Measured properties

Researchers measured Yb (Fm-3m, fcc, diffraction, 298 K) and found that its Debye temperature is 109 K. When As2Se3 (amorphous, low-temperature limit) is measured, the Debye temperature is 144 K. When Ge (from heat capacity near T = half theta, calorimetric) is measured, the Debye temperature is 370 K. Researchers measured GaSb (listed as high-temperature value) and found that its Debye temperature is 266 K. When Na (from low-temperature specific heat, calorimetric) is measured, the Debye temperature is 150 K. Researchers measured Si (Fd-3m, diamond) and found that its Debye temperature is 658 K. Researchers measured CaF2 (Fm-3m, fluorite, average over 17.5-39.8 K, calorimetric) and found that its Debye temperature is 473 K. When Ta (low-temperature limit, approximate) is measured, the Debye temperature is 240 K. Researchers measured MgO (Fm-3m, NaCl type) and found that its Debye temperature is 729 K. Researchers measured CaF2 (mean value fitted over temperature range, calorimetric, 17 to 328 K) and found that its Debye temperature is 474 K. When KNa3Al4Si4O16 (nepheline, hexagonal, Hill average from measured single-crystal stiffnesses, elastic, 298 K) is measured, the Debye temperature is 497.7 K. When Ru (calorimetric) is measured, the Debye temperature is 555 K. When KCl (room temperature fit, calorimetric, 298 K) is measured, the Debye temperature is 227 K. When Al70Cu15Ru15 (icosahedral quasicrystal, Mackay-type, calorimetric) is measured, the Debye temperature is 500 K. When VO2.00 (powder, from heat capacity at 150 K, semiconducting phase, calorimetric, 150 K) is measured, the Debye temperature is 700 K. When Sr2RuO4 (polycrystal, low-temperature limit, fit 4-12 K, calorimetric) is measured, the Debye temperature is 417 K. Researchers measured Rh0.65Cu0.35 (Rh removed from surface, calorimetric) and found that its Debye temperature is 346 K. When TlV6S8 (P63, polycrystal, Nb3Te4 type, approximate, from narrow range below 3 K, calorimetric) is measured, the Debye temperature is 90 K. When Tb (from heat capacity at T near half the Debye temperature, calorimetric) is measured, the Debye temperature is 175 K. Researchers measured Tb (α', at 0 K, calorimetric) and found that its Debye temperature is 169.6 K. When YbB6 (derived from measured elastic constants, elastic, 298 K) is measured, the Debye temperature is 265 K. Researchers measured ThS (average mass model, diffraction) and found that its Debye temperature is 233 K. When Cu (calorimetric, 17.17 K) is measured, the Debye temperature is 324.6 K. Researchers measured W (effective bulk value, high-energy LEED limit, diffraction) and found that its Debye temperature is 280 K.